| formula | electron mobility [cm²/(V s)], lab-measured |
|---|---|
| Al0.5Ga0.5As (n-type, approximate value) | 200 |